Values from experiment

| composition | monoclinic angle β [°], experimental |
|---|---|
| Al(UO2)2(PO4)2(OH)(H2O)8 (threadgoldite, monoclinic) | 111.4 |
| Ca4SmO(BO3)3 | 101.38 |
| Pu (alpha, simple monoclinic, 294 K) | 101.79 |
| (Ni0.50Fe0.50)3(PO4)2 (sarcopside) | 90.92 |
| FeSO4(H2O)4 (rozenite) | 90.43 |
| ZnWO4 | 90.628 |
| NaMo2P3O13 (ζ) | 126.14 |
| Cu3Bi5S9 (Phase D, monoclinic) | 99.4 |
| KGaGe3O8 (high sanidine, 298 K) | 115.99 |
| EuP5O14 (type I) | 90.45 |
| Cu2P2O7 (β, 373 K) | 108.85 |
| Rb(VO)(H2O)Ga(PO4)2 | 104.27 |
| Na2Si2O5 (β) | 104.24 |
| V3O7 | 96.4 |
| K3(H3O)(UO2)4(SeO4)6(H2O)9 | 109.19 |
| BiCr0.9Ga0.1O3 (powder, monoclinic perovskite, 298 K) | 108.57 |